Experimental results

As measured, CdS (hexagonal) is found to have an elastic constant C66 of 16.05 GPa.
SiO2 (α-quartz) was studied experimentally, and its elastic constant C66 equals 40.8 GPa.
CdSe (298 K) was studied experimentally, and its elastic constant C66 equals 14.45 GPa.
As measured, H2O (hexagonal ice) is found to have an elastic constant C66 of 3.65 GPa.
NaBi(MoO4)2 (scheelite type) was studied experimentally, and its elastic constant C66 equals 35.76 GPa.
As measured, AlN (P63mc, wurtzite, 300 K) is found to have an elastic constant C66 of 135 GPa.
Co2SiO4 (700 K) was studied experimentally, and its elastic constant C66 equals 60.8 GPa.
RbH2PO4 (I-42d, tetragonal, 283 K) was studied experimentally, and its elastic constant C66 equals 4 GPa.